Laboratory data

composition & method & unit cell \\
\hline
CrRe (P42/mnm, sigma) & experiment & a = 9.2 Å, c = 4.78 Å \\
BaTiO3 (film, tetragonal, compressively strained 100 nm film on LaNiO3/Si, 298 K) & experiment & a = 3.96 Å, c = 4.06 Å \\
La0.20Ce0.31Pr0.30Sm0.09Gd0.10OBiS2 & experiment & c = 13.61 Å \\
ScAl3 (Pm-3m, Cu3Au type) & experiment & a = 4.1 Å \\
Ni3Sb (Fm-3m, Fe3Al type (D0_3)) & experiment & a = 5.96 Å \\
Hg16Ni4.08Mg1.92(CO3)12(OH)12(H3O)8(H2O)3 (P63, szymanskiite) & experiment & a = 17.4 Å, c = 6.01 Å \\
NH4ZrF5 (γ) & experiment & a = 13.57 Å, b = 7.9 Å, c = 7.99 Å \\
ScCl (R-3m) & experiment & a = 3.47 Å, c = 26.71 Å \\